PbBi2S4 (galenobismutite) by measurement -> unit cell a = 11.81 Å, b = 14.59 Å, c = 4.08 Å
S3N2Cl2 by measurement -> unit cell a = 6.546 Å, b = 8.6 Å, c = 5.508 Å
InTeCl (monoclinic) by measurement -> unit cell b = 14.06 Å
CrSb2 (loellingite) by measurement -> unit cell c = 3.272 Å
Li2Se (antifluorite) by measurement -> unit cell a = 6.017 Å
Ga0.5In0.5P by measurement -> unit cell a = 5.65 Å
Dy3Zn11 (powder, La3Al11 type) by measurement -> unit cell a = 4.395 Å, b = 12.922 Å, c = 8.83 Å
K2ReH9 (hexagonal) by measurement -> unit cell a = 9.607 Å, c = 5.508 Å
Li2BNH6 (R-3, rhombohedral, hexagonal axes, 298 K) by measurement -> unit cell a = 14.48 Å, c = 9.245 Å
Nd3Fe27V2 (Nd3(Fe,Ti)29 type) by measurement -> unit cell a = 10.647 Å, b = 8.574 Å, c = 9.738 Å
UB4 (P4/mbm, tetragonal) by measurement -> unit cell a = 7.066 Å, c = 3.97 Å
Ag2PbGeS4 (orthorhombic) by measurement -> unit cell a = 10.239 Å
Hf (P63/mmc, hcp) by measurement -> unit cell c = 5.077 Å
CaLiAl2(Si2BeAl)O10(OH)2 (bityite) by measurement -> unit cell a = 4.99 Å, b = 8.68 Å, c = 19.04 Å
Li2Nb3S6 (P63/mmc, powder, LiNbS2 type) by measurement -> unit cell a = 3.331 Å, c = 12.9 Å
AgCuSe (orthorhombic, phase coexisting with Cu2Se in Ag0.4Cu1.6Se crystal, 523 K) by measurement -> unit cell a = 4.121 Å, b = 20.432 Å, c = 6.309 Å
NiSe (β, hP4) by measurement -> unit cell a = 3.66 Å
La1.8Bi0.2CoMnO6 (powder, orthorhombic perovskite, 298 K) by measurement -> unit cell a = 5.497 Å, b = 7.778 Å, c = 5.523 Å
GeSe (orthorhombic) by measurement -> unit cell a = 4.38 Å, c = 10.8 Å
BeSO4(H2O)4 (I-4c2, tetragonal H4_3) by measurement -> unit cell a = 8.02 Å, c = 10.75 Å
Y (P63/mmc, α, hcp, 298 K) by measurement -> unit cell a = 3.645 Å, c = 5.731 Å
NaYb3GeS7 (hexagonal) by measurement -> unit cell a = 9.542 Å, c = 5.883 Å
LaMn0.4Fe0.6O3 (perovskite, Pbnm) by measurement -> unit cell a = 5.54 Å, b = 5.531 Å, c = 7.833 Å
ErCoGa5 (P4/mmm, HoCoGa5 type) by measurement -> unit cell a = 4.181 Å, c = 6.756 Å